formula	defect level above the valence band (experimental) [eV]
Si (acceptor, substitutional, for B)	0.045
ZnO (acceptor, approximate, for Li)	0.3
Si (acceptor, for Be)	0.42
Si (donor, +/0, substitutional, for Mn)	0.34
SiC (3C, acceptor, for B)	0.7
Si ((+/0) transition, approximate, 40 MeV Si ion irradiated PNP transistor, for interstitial carbon-interstitial oxygen pair)	0.36
SiC (P63mc, 6H, acceptor, lowest boron level, approximate, undoped p-type crystals, for B)	0.35
Si (second donor, (+/++), for vacancy-Sn pair)	0.07
Si (acceptor, substitutional on Si site, for B)	0.05
GaAs (Cr3+ to Cr2+ transition, approximate optical threshold, semi-insulating, for Cr)	0.7
Si (acceptor, for O)	0.35
GaAs (deep acceptor, thermal activation energy from slope of log(pT^-3/2), p = ni^2/n, for Cr)	0.79
Si (interstitial Al, tetrahedral site, double donor (+/++), approximate, for Al)	0.17
Ge (deep acceptor, for Ni)	0.22
BN (zinc blende, acceptor, activation energy, for Be)	0.3
Ge (for Zn)	0.033
Ge (acceptor, for Cu)	0.042
SiC (4H, acceptor, Si site, for B)	0.35
C (diamond, deep acceptor, -/0 transition, for divacancy)	1.7
GaN (carbon-related deep level, for C)	0.86
ZnO (acceptor, As-doped p-type, possibly As-Zn-vacancy complex, for As)	0.12
Ge (acceptor, first level, for Au)	0.15
Si (acceptor, one of two deep levels, for O)	0.41
SiC (6H, acceptor, for V)	2.4